- Fe2O3 (R-3c, hematite, natural iron ore, for Fe, 80 K): hyperfine field (measured) 54 T
- Fe (film, fct, 7 monolayers on Cu(001), peak of field distribution, for Fe, 296 K): hyperfine field (measured) 29 T
- Co0.04Fe2.96O4 (Fd-3m, spinel, B site, approximate, for Fe, 300 K): hyperfine field (measured) 45.8 T
- Fe4N (γ', site II (2 N neighbours), cube-face normal parallel to magnetization, for Fe): hyperfine field (measured) 23.5 T
- Au2Mn (for Au, 4.2 K): hyperfine field (measured) 163 T
- Fe2O3 (powder, hematite, ball-milled 12 h, in mixture with GdFeO3, for Fe, 85 K): hyperfine field (measured) 52.9 T
- Eu3Fe5O12 (garnet, octahedral a site, for Fe, 295 K): hyperfine field (measured) 49.4 T
- Fe0.95Ni0.05 (for Ni, 4.2 K): hyperfine field (measured) 23.4 T
- BaFeO4 (for Fe, 2.8 K): hyperfine field (measured) 11.8 T
- Fe2O3 (R-3c, powder, hematite, natural hematite in red ochre, fraction below Morin transition, for Fe, 80 K): hyperfine field (measured) 53.9 T
- NpB2C (R-3m, polycrystal, ThB2C type, 6c site, average of three fitted components, for Np, 4 K): hyperfine field (measured) 225 T
- Fe2O3 (R-3c, hematite, minor natural hematite phase in bentonite, fitted sextet, for Fe, 298 K): hyperfine field (measured) 51 T
- GdFeB4 (Gd site, for Gd, 4.2 K): hyperfine field (measured) 33.6 T
- LaCo12B6 (high-field line, Co in domains, for Co, 4.2 K): hyperfine field (measured) 7.27 T
- FeOOH (β, one of three Fe components, for Fe, 77 K): hyperfine field (measured) 46.3 T
- Fe (dilute impurity in iron host, for Xe): hyperfine field (measured) 160 T
- Zn0.075Fe2.925O4 (powder, spinel, octahedral B site, average of field distribution, fine co-precipitated powder, for Fe, 298 K): hyperfine field (measured) 41.4 T
- BaCo2Si2O7 (Co site 2 or 1 (assignment ambiguous), ordered state, for Co): hyperfine field (measured) 10.2 T
- NiFe2O4 (Fd-3m, ceramic, spinel, tetrahedral (A) site, bulk value, fully inverse, for Fe, 3 K): hyperfine field (measured) 51.62 T
- Nd(Co0.89Fe0.11)9Si2 (I41/amd, BaCd11 type, average over Fe sites, for Fe): hyperfine field (measured) 21.9 T
- Sr0.7Nd0.3Fe11.7Co0.3O19 (P63/mmc, powder, magnetoplumbite, 4f2 site, for Fe, 298 K): hyperfine field (measured) 51.3 T
- NdCo12B6 (18g site, doped with 0.5 wt% 57Fe, for Fe, 4.2 K): hyperfine field (measured) 7 T
- Fe0.55Mn0.40Al0.05 (powder, fcc, mean of field distribution, disordered quenched alloy, nominal composition, for Fe, 298 K): hyperfine field (measured) 2.681 T
- Tb3Fe26Cr3 (polycrystal, site group 4 (Fe1, Fe11), for Fe, 4.2 K): hyperfine field (measured) 22.1 T